formula & method & unit cell \\
\hline
SiC (α (hexagonal)) & experiment & a = 3.07 Å \\
CdMoTeO6 (orthorhombic) & experiment & a = 5.53 Å, b = 5.1 Å, c = 9.08 Å \\
LiCoO2 (O3) & experiment & a = 2.82 Å, c = 14.05 Å \\
Mg2SiO4 (forsterite) & experiment & a = 4.76 Å, b = 10.21 Å, c = 5.98 Å \\
Ba2LiNpO6 (cubic ordered perovskite) & experiment & a = 8.37 Å \\
SiO2 (tridymite (low, orthorhombic)) & experiment & a = 9.88 Å, b = 17.1 Å, c = 16.3 Å \\
TiC0.83 (disordered cubic) & experiment & a = 4.33 Å \\
NH4ZnF3 (tetragonal, just below the 115 K structural transition) & experiment & a = 4.08 Å, c = 4.15 Å \\
Fe3Al4(PO4)4(OH)6(H2O)2 (gormanite) & experiment & a = 11.77 Å, b = 5.11 Å, c = 13.57 Å \\
B (tetragonal, tP50) & experiment & a = 8.74 Å, c = 5.1 Å \\
La1.92Sr0.08CuO3.99 (powder, orthorhombic distorted K2NiF4 type) & experiment & a = 5.37 Å, b = 5.37 Å, c = 13.2 Å \\
BaAl2Si2O8 (paracelsian, monoclinic) & experiment & a = 8.58 Å, b = 9.58 Å, c = 9.08 Å \\
Ni3S2 (film, monoclinic (distorted Ni3S2 type, M2 phase), epitaxial on Al2O3(001)) & experiment & b = 5.74 Å, c = 4.09 Å \\
Ce3AlN (cubic, nitrogen-deficient) & experiment & a = 5.01 Å \\
Nb5Si3 (I4/mcm, α, tetragonal, Cr5B3 type) & experiment & a = 6.57 Å, c = 11.88 Å \\
NaCa2Ta3O10 (I4/mmm, Dion-Jacobson) & experiment & a = 3.86 Å, c = 29.22 Å \\